{"formula": "TaN (powder, cubic, combustion-synthesized powder)", "source": "measured", "microindentation hardness [kgf/mm²]": 3200}
{"formula": "ThS (load 30 g)", "source": "measured", "microindentation hardness [kgf/mm²]": 363}
{"formula": "C (amorphous, film, a-C, sputtered at 10 W)", "source": "measured", "microindentation hardness [kgf/mm²]": 2340}
{"formula": "TiC (fcc)", "source": "measured", "microindentation hardness [kgf/mm²]": 3200}
{"formula": "ZrSi2 (orthorhombic)", "source": "measured", "microindentation hardness [kgf/mm²]": 1030}
{"formula": "CoSi (120 g load)", "source": "measured", "microindentation hardness [kgf/mm²]": 1030}
{"formula": "Mo5Si3 (100 g load)", "source": "measured", "microindentation hardness [kgf/mm²]": 1700}
{"formula": "Ta3B2 (load 50 g)", "source": "measured", "microindentation hardness [kgf/mm²]": 2770}